Pb2Pd(SeO3)2Cl2 ($E_g$ = 1.96 eV) is a semiconductor.

How wide is the gap in MoO3? It's approximately 3.0 eV.